compound	defect level below the conduction band (measured) [eV]
Al0.25Ga0.75As (film, apparent thermal activation energy, for DX center)	0.23
CdS (donor, on S site, approximate value, for Cl)	0.03
Si (deep Hf defect, Hf-implanted, slowly cooled from 1000 C, for Hf)	0.22
Si (electron trap in n-type, DLTS activation energy, substitutional, for Pt)	0.22
Si (donor 0/+, interstitial, for Mn)	0.42
ZnSe (approximate value, for P4 cluster)	1.2
Si (acceptor, approximate value, for interstitial C)	0.12
SiC (film, 4H, EH6/EH7 centre (two close levels), n-type, electron irradiated, for carbon vacancy)	1.65
CdTe (donor on Cd site, for In)	0.014
Si (acceptor -/0, interstitial, for Mn)	0.11
AlN (acceptor complex, tentative attribution, for Al vacancy-oxygen complex)	3.3
Si (complex with one hydrogen atom, for Ir-H complex)	0.17
Si (for Ru)	0.45
Si (acceptor, H0/H- transition, isolated monatomic hydrogen, approximate, for H)	0.6
GaP (neutral nearest-neighbour pair, electron trap, for Zn-O complex)	0.3
GaN (donor, created by irradiation, for N vacancy)	0.06
GaAs (radiative donor centre, for As vacancy-Zn complex)	0.143
CdTe (donor, Cl on Te site, Cl ion implanted, for Cl)	0.014
Ge (donor, optical ionization energy, for Bi)	0.0123
Si (iron-boron pair, p-type Si, for FeB pair)	0.26
Si (for dislocation)	0.38
GaP (F-43m, zincblende, donor, P site, for Se)	0.102
SiC (film, 6H, tentative assignment, one of inequivalent sites, N-doped epitaxial layer, irradiated or implanted, for Si vacancy)	0.64
Si (acceptor (uncertain), for CoHx complex)	0.07
GaP (F-43m, donor, for O)	0.897
Si (substitutional-interstitial pair, for Au-Au pair)	0.44
GaAs (shallow donor, for Cu)	0.07
Si (acceptor, 0/- transition, for divacancy)	0.41
SiC (4H, acceptor, for Ti)	0.12
Si (level E84, slow-diffusing, for Hf)	0.2
GaAs (simple donor, ionization energy, for Si)	0.006
Si (thermal-neutron-irradiated, hydrogen-grown float-zone, annealed at 250 C; attributed assignment, for vacancy-hydrogen-oxygen complex)	0.35